{"formula": "Tb2O3", "source": "experimental", "formation enthalpy [kJ/mol]": -1866}
{"formula": "U3O8 (298 K)", "source": "experimental", "formation enthalpy [kJ/mol]": -3574}
{"formula": "Pr2O3", "source": "experimental", "formation enthalpy [kJ/mol]": -1810}
{"formula": "SiC (F-43m, 3C, 298 K)", "source": "experimental", "formation enthalpy [kJ/mol]": -62.7}
{"formula": "BaO (cubic, 298 K)", "source": "experimental", "formation enthalpy [kJ/mol]": -548.1}
{"formula": "PtS (P42/mmc, cooperite (B17), 298 K)", "source": "experimental", "formation enthalpy [kJ/mol]": -83.1}
{"formula": "NbO2 (298 K)", "source": "experimental", "formation enthalpy [kJ/mol]": -796.6}
{"formula": "SrHPO4 (298 K)", "source": "experimental", "formation enthalpy [kJ/mol]": -1821.7}
{"formula": "KAl2AlSi3O10(OH)2 (muscovite, 298 K)", "source": "experimental", "formation enthalpy [kJ/mol]": -5981.6}
{"formula": "CrN (cubic, 298 K)", "source": "experimental", "formation enthalpy [kJ/mol]": -117.2}
{"formula": "K2Se", "source": "experimental", "formation enthalpy [kJ/mol]": -372.6}
{"formula": "ReBr3 (298 K)", "source": "experimental", "formation enthalpy [kJ/mol]": -175.7}
{"formula": "ZnCl2 (298 K)", "source": "experimental", "formation enthalpy [kJ/mol]": -416.17}
{"formula": "ZrSiO4 (I41/amd, zircon, 298 K)", "source": "experimental", "formation enthalpy [kJ/mol]": -2034.2}
{"formula": "NH4H2PO4 (I-42d, H2_2 tetragonal, 298 K)", "source": "experimental", "formation enthalpy [kJ/mol]": -1451}
{"formula": "SeO2 (298 K)", "source": "experimental", "formation enthalpy [kJ/mol]": -225}
{"formula": "NH4Cl (solid, 298 K)", "source": "experimental", "formation enthalpy [kJ/mol]": -315.4}
{"formula": "Ag2CdSnSe4 (orthorhombic, 298 K)", "source": "experimental", "formation enthalpy [kJ/mol]": -300.8}
{"formula": "TaCl3 (nonstoichiometric phase)", "source": "experimental", "formation enthalpy [kJ/mol]": -540}
{"formula": "SiO2 (α-cristobalite, 298.15 K)", "source": "experimental", "formation enthalpy [kJ/mol]": -908.35}
{"formula": "HoN (Fm-3m, rock salt)", "source": "experimental", "formation enthalpy [kJ/mol]": -356}
{"formula": "K3Sb", "source": "experimental", "formation enthalpy [kJ/mol]": -188.4}
{"formula": "Ce(SO4)2 (298 K)", "source": "experimental", "formation enthalpy [kJ/mol]": -2344}
{"formula": "Li2ZrO3 (298 K)", "source": "experimental", "formation enthalpy [kJ/mol]": -1762.3}
{"formula": "Al0.34Cu0.66 (γ, 298 K)", "source": "experimental", "formation enthalpy [kJ/mol]": -23}
{"formula": "Li2Se (Fm-3m, CaF2 structure (C1), 298 K)", "source": "experimental", "formation enthalpy [kJ/mol]": -417}
{"formula": "N2H6Cl2 (solid, 298 K)", "source": "experimental", "formation enthalpy [kJ/mol]": -367.4}
{"formula": "Eu6WO12", "source": "experimental", "formation enthalpy [kJ/mol]": -5977.7}
{"formula": "Ga2O3", "source": "experimental", "formation enthalpy [kJ/mol]": -1079}
{"formula": "La2O3 (A-type hexagonal)", "source": "experimental", "formation enthalpy [kJ/mol]": -1793.7}
{"formula": "CrCl2 (Pnnm, orthorhombic, 298 K)", "source": "experimental", "formation enthalpy [kJ/mol]": -396.5}
{"formula": "NiAl3 (298 K)", "source": "experimental", "formation enthalpy [kJ/mol]": -150.62}